In the laboratory, WC shows a Young's modulus of 668 GPa.
In the laboratory, SiC (ceramic, pressureless sintered, SiC > 98%) shows a Young's modulus of 400 GPa.
In the laboratory, Al (film, evaporated, 1 um film on Si, nanoindentation, 298 K) shows a Young's modulus of 72 GPa.
In the laboratory, Ce0.12Zr0.88O2 (ceramic, tetragonal, hot isostatically pressed 12Ce-TZP) shows a Young's modulus of 205 GPa.
In the laboratory, Au (polycrystal, 1223 K) shows a Young's modulus of 47.07 GPa.
According to lab measurements, TiB2 (ceramic) has a Young's modulus of 556 GPa.
In the laboratory, Al23O27N5 (ceramic, spinel) shows a Young's modulus of 323 GPa.
In the laboratory, SiO2 (quartz, 298 K) shows a Young's modulus of 101 GPa.
In the laboratory, Mo (bcc) shows a Young's modulus of 338 GPa.
According to lab measurements, ZrB2 (P6/mmm, ceramic, AlB2 type (C32), 97.2% dense) has a Young's modulus of 498 GPa.
In the laboratory, C (Fd-3m, diamond, in the (111) plane) shows a Young's modulus of 1165 GPa.
In the laboratory, WC (1503 K) shows a Young's modulus of 600 GPa.
In the laboratory, Au (quasi-isotropic, 298 K) shows a Young's modulus of 76.12 GPa.
In the laboratory, Fe (ingot iron) shows a Young's modulus of 205 GPa.
According to lab measurements, Ag (commercial purity, 298 K) has a Young's modulus of 74 GPa.
In the laboratory, Au (along [100]) shows a Young's modulus of 42 GPa.
According to lab measurements, Pu (polycrystal, alpha, 298 K) has a Young's modulus of 96.5 GPa.
According to lab measurements, SiC (ceramic, engineering ceramic, approximate) has a Young's modulus of 410 GPa.
According to lab measurements, SiO2 (quartz, along c) has a Young's modulus of 101 GPa.
According to lab measurements, Bi (cast, specific gravity 9.78) has a Young's modulus of 31.87 GPa.
According to lab measurements, Al (fcc) has a Young's modulus of 70 GPa.
According to lab measurements, Th (polycrystal, annealed, average value, 298 K) has a Young's modulus of 68.9 GPa.
According to lab measurements, NaCl has a Young's modulus of 39 GPa.
According to lab measurements, Ta (approximate, drawn wire 0.08 mm diameter) has a Young's modulus of 186.33 GPa.
According to lab measurements, Mg (>99% pure) has a Young's modulus of 45 GPa.
According to lab measurements, AlB12 has a Young's modulus of 352 GPa.
In the laboratory, Cu (annealed) shows a Young's modulus of 125 GPa.
According to lab measurements, Ti (polycrystal, typical value, 298 K) has a Young's modulus of 110 GPa.
In the laboratory, W2C (close-packed hexagonal) shows a Young's modulus of 421 GPa.
According to lab measurements, C (Fd-3m, diamond, along [001]) has a Young's modulus of 1053 GPa.
In the laboratory, MgAl2O4 (Fd-3m, ceramic, spinel, sintered, about 5% porosity) shows a Young's modulus of 237.9 GPa.
According to lab measurements, Tb (polycrystal, 298 K) has a Young's modulus of 57 GPa.